Laboratory data

formula & method & ordered moment [μB] \\
\hline
ErCrO3 (Pnma, for Cr, 4.2 K) & experiment & 2.9 \\
Pr2Fe14B (16k1 site, for Fe, 77 K) & experiment & 2.6 \\